Measured properties

As measured, CaCl2 (298 K) is found to have a density of 2.1 g/cm³. K (nominal density) was studied experimentally, and its density equals 0.86 g/cm³. As measured, H2O (ice, given as approximate specific gravity) is found to have a density of 0.92 g/cm³. MgSiO3 (Pbca, enstatite, natural gem, contains some Fe) was studied experimentally, and its density equals 3.26 g/cm³. NaMg2CrSi3O10 (krinovite) was studied experimentally, and its density equals 3.38 g/cm³. CaSO4 (Cmcm, anhydrite, 299 K) was studied experimentally, and its density equals 2.964 g/cm³. As measured, ZnAl2O4 (gahnite, given as specific gravity) is found to have a density of 4.55 g/cm³. As measured, BaCl2 (α, rhombic, 293 K) is found to have a density of 3.92 g/cm³. As measured, K2UF6 (P-62m, β1, calculated from X-ray cell) is found to have a density of 5.123 g/cm³. CaB2Si2O8 (danburite, from specific gravity) was studied experimentally, and its density equals 3 g/cm³. Al (polycrystal, as-cast, grain size 1600 um) was studied experimentally, and its density equals 2.7 g/cm³. K2CrO4 was studied experimentally, and its density equals 2.74 g/cm³. Bi2Te3 (R-3m) was studied experimentally, and its density equals 7.8587 g/cm³. As measured, Cu2FeSnS4 (stannite, average for natural mineral samples) is found to have a density of 4.4 g/cm³. VF2 (293 K) was studied experimentally, and its density equals 3.96 g/cm³. As measured, KCl (NaCl type) is found to have a density of 1.99 g/cm³. As measured, W (99.9% pure) is found to have a density of 19.2 g/cm³. As measured, Eu2SnS4 (orthorhombic, calculated from X-ray doubled cell) is found to have a density of 4.77 g/cm³. OsP2 was studied experimentally, and its density equals 9.541 g/cm³. As measured, Pb5Bi12Se23 (monoclinic) is found to have a density of 7.79 g/cm³. BeO (ceramic, hcp, 99.8% pure) was studied experimentally, and its density equals 3.03 g/cm³. As measured, Rh(NH3)6Cl3 is found to have a density of 2.01 g/cm³. As measured, Ti0.85Ta0.15 (40 wt% Ta alloy, 298 K) is found to have a density of 6.3 g/cm³. BaFe12O19 (P63/mmc, magnetoplumbite (M-type), theoretical (X-ray) density) was studied experimentally, and its density equals 5.28 g/cm³.